Reported measurements

In the laboratory, Li4SiO4 (incongruent, with decomposition) shows a melting point of 1255 °C.

In the laboratory, Mg (99.99% purity) shows a melting point of 650 °C.

According to lab measurements, XeF4 (solid) has a melting point of 114 °C.

In the laboratory, Ba2MnCl6 (incongruent) shows a melting point of 545 °C.